Measurements on Al2O3 (sapphire, 298 K) yield a thermal conductivity of 35 W/(m K).